- UCoGe: saturation moment per atom (lab-measured) 0.017 μB
- Fe65Al35 (disordered alloy, per Fe atom, 5 K): saturation moment per atom (lab-measured) 1.04 μB
- Pd2MnGe (L21, spontaneous magnetisation at 4.2 or 5 K): saturation moment per atom (lab-measured) 0.8 μB
- Nd(Co0.78Fe0.22)9Si2 (I41/amd, polycrystal, BaCd11-derived tetragonal, 300 K): saturation moment per atom (lab-measured) 0.8617 μB
- Ba2Zn2Fe12O22 (Y-type, 0 K): saturation moment per atom (lab-measured) 0.484 μB
- CoFe2O4 (spinel): saturation moment per atom (lab-measured) 0.557 μB
- TbFe11Ti (I4/mmm, ThMn12 type, 4.2 K): saturation moment per atom (lab-measured) 0.746 μB
- Co0.779Cr0.221: saturation moment per atom (lab-measured) 0.24 μB
- SrRuO3: saturation moment per atom (lab-measured) 0.32 μB
- GdFe2 (Fd-3m, C15 Laves (MgCu2 type)): saturation moment per atom (lab-measured) 1.2 μB
- ErCo12B6 (at 2 T, 4 K): saturation moment per atom (lab-measured) 0.186 μB
- Ce2Fe23B3 (I-43d, at 5 T, 1.5 K): saturation moment per atom (lab-measured) 1.78 μB
- Ni0.3Zn0.7Fe2O4: saturation moment per atom (lab-measured) 0.6 μB
- YTiO3 (4.2 K): saturation moment per atom (lab-measured) 0.168 μB
- Fe0.88Ir0.12 (0 K): saturation moment per atom (lab-measured) 2.18 μB
- Fe75Cr10B15 (amorphous, 5 K): saturation moment per atom (lab-measured) 0.926 μB
- Co2Mn0.5Ti0.5Ge (low temperature compared to Tc): saturation moment per atom (lab-measured) 0.85 μB
- Co75B10Si15 (amorphous, extrapolated to 0 K, 0 K): saturation moment per atom (lab-measured) 0.7584 μB
- Er3Ni7B2 (P63/mmc, at 7 T, 4.2 K): saturation moment per atom (lab-measured) 1.56 μB
- Mn0.8Zn0.2Fe2O4: saturation moment per atom (lab-measured) 0.814 μB
- Co2NbSn (at 4.2 or 5 K): saturation moment per atom (lab-measured) 0.13 μB
- Fe3PtN (fcc): saturation moment per atom (lab-measured) 1.58 μB
- Y(Co0.86Al0.14)2: saturation moment per atom (lab-measured) 0.0539 μB
- NiFeCrO4 (spinel): saturation moment per atom (lab-measured) 0.057 μB
- HoAl2: saturation moment per atom (lab-measured) 3.05 μB
- HoAl1.55Ni0.45 (4.2 K): saturation moment per atom (lab-measured) 2.68 μB
- Nd2Fe14BH3.2 (at 1.25 T, 4.2 K): saturation moment per atom (lab-measured) 1.72 μB
- (LiFe5O8)0.25(CdFe2O4)0.75 (spinel, 0 K): saturation moment per atom (lab-measured) 0.647 μB
- Y2Co14B (at 18-35 T, 4.2 K): saturation moment per atom (lab-measured) 1.142 μB
- Co2TiGa (Fm-3m, L2_1): saturation moment per atom (lab-measured) 0.205 μB
- U3As4 (I-43d, Th3P4 type): saturation moment per atom (lab-measured) 0.733 μB
- HoAl1.76Ni0.24: saturation moment per atom (lab-measured) 2.95 μB